Q: What bond length has been measured for SrSe (Fm-3m, rock-salt, for Sr-Se)?
A: 3.122 Å.

Q: What bond length has been measured for Ni2Mo6S8 (mean distance within Mo6 cluster, for Mo-Mo)?
A: 2.73 Å.

Q: What bond length has been measured for CoCO3 (R-3c, calcite type, for Co-O)?
A: 2.11 Å.

Q: What bond length has been measured for Mn2O3 (bixbyite, M1 site, six equal bonds, for Mn-O)?
A: 2.009 Å.

Q: What bond length has been measured for Cs3Re3Cl12 (Ama2, for Re-Re)?
A: 2.477 Å.

Q: What bond length has been measured for (NH4)4P4O12 (Cmce, P(1)-O(1), terminal oxygen, for P-O)?
A: 1.472 Å.

Task: give the experimental result for Bi2Mo3O12 (α, shortest Mo-O at Mo2 site, for Mo-O).
Answer: bond length 1.72 Å

Q: What bond length has been measured for GaK2NaP2 (Ibam, for Ga-P)?
A: 2.462 Å.

Task: give the experimental result for Ca4(Si3O9)(OH)2 (foshagite, average over Ca-O polyhedra, refined structure, for Ca-O).
Answer: bond length 2.43 Å

Q: What bond length has been measured for Na4CoO3 (within discrete planar CoO3 units, printed as 186 ± 6, for Co-O)?
A: 1.86 Å.

Task: give the experimental result for Ni2Mn1.372Fe0.02In0.608 (powder, fct martensite, from basic fct cell, nanotwin boundaries neglected, for Ni-Mn, 298 K).
Answer: bond length 2.605 Å

Q: What bond length has been measured for Ga2O3 (β, tetrahedral Ga site, for Ga-O)?
A: 1.841 Å.